Experimental results

CaF2 by measurement -> Frenkel pair formation energy 59 kcal/mol